In the laboratory, Be (at 633 nm) shows an extinction coefficient of 3.23.
In the laboratory, I (at 589 nm) shows an extinction coefficient of 0.57.
According to lab measurements, Ag (at 950 nm) has an extinction coefficient of 6.56.
In the laboratory, Au (film, at 550 nm, indicative, varies with preparation) shows an extinction coefficient of 2.324.
According to lab measurements, Cd (at 488 nm, in the basal plane) has an extinction coefficient of 3.22.
In the laboratory, TiN (film, at 650 nm) shows an extinction coefficient of 2.84.
In the laboratory, C (at 633 nm, graphite, in the basal plane) shows an extinction coefficient of 1.75.
According to lab measurements, Ba (at 488 nm) has an extinction coefficient of 2.
According to lab measurements, As50Se50 (amorphous, film, at 632.8 nm, after halogen lamp exposure) has an extinction coefficient of 0.041.
In the laboratory, PbS (at 1900 nm) shows an extinction coefficient of 0.318.
In the laboratory, Au (film, at 450 nm) shows an extinction coefficient of 1.9.
In the laboratory, W (at 563.6 nm) shows an extinction coefficient of 2.76.
According to lab measurements, Cu (at 4762 nm) has an extinction coefficient of 30.
In the laboratory, Cr (at 476.8 nm) shows an extinction coefficient of 4.36.
In the laboratory, TiO2 (film, at 700 nm, evaporated layer) shows an extinction coefficient of 0.01.
In the laboratory, Au (film, at 200 nm, 298 K) shows an extinction coefficient of 0.92.